Experimental results

As measured, Ti (soft (annealed) state) is found to have a Young's modulus of 115 GPa.
As measured, SiO2 (quartz, in the basal plane) is found to have a Young's modulus of 76.5 GPa.